Measured properties

compound, source, Néel temperature [K]
"Nd0.5Ca0.5MnO3 (Pnma, orthorhombic perovskite, approximate, field cooled at 5 T, charge ordering near 250 K)", experimental, 160
SmFeO3 (Fe sublattice ordering), experimental, 670
CeAs, experimental, 7
SrCuO2 (approximate value), experimental, 5
Co(NH4)2(SO4)2(H2O)6 (order probably antiferromagnetic), experimental, 0.084
CuSO4(NH3)4(H2O), experimental, 0.37
CeZn11, experimental, 2
NdSb, experimental, 16
Sm (bulk), experimental, 106
"MnCO3 (R-3c, calcite)", experimental, 34
Ni3B7O13Br (boracite), experimental, 40
CsNiF3, experimental, 2.67
Cr0.96S (approximate), experimental, 450
Fe0.3965Co0.6035Cl2, experimental, 20.1
"CeCoGe3 (I4mm, BaNiSn3 type, lower transition, from ferrimagnetic to collinear antiferromagnetic state; upper magnetic ordering near 21 K)", experimental, 18
Sm (ordering of moments in cubic layers), experimental, 13.8
ZnCr2O4 (approximate), experimental, 11.5
FeS, experimental, 593
Ho0.95Dy0.05 (onset of helical order), experimental, 135
"K0.8Fe1.6Se2 (I4/m, vacancy-ordered I4/m, approximate)", experimental, 560
Fe1.076Te (with simultaneous structural transition), experimental, 75
"CaCoSiO4 (Pnma, olivine)", experimental, 16
Cr36Mn64 (from power-law fit of resistivity derivative), experimental, 723
"Bi0.6Ca0.4MnO3 (Pnma, orthorhombic perovskite, approximate, from broad magnetization maximum)", experimental, 150
PrBa2Cu3O6.65 (plane Cu2 spin ordering), experimental, 370
Dy, experimental, 174
NiI2 (upper of two magnetic transitions), experimental, 76
"CuO (monoclinic, from 111Cd probe)", experimental, 224
Mn(NH3)Cl2, experimental, 2.6
Fe3BO6 (weak ferromagnet (canted antiferromagnet)), experimental, 508
Ir0.2Mn0.8 (fct), experimental, 690
"TbRhSi (Pnma, TiNiSi type)", experimental, 13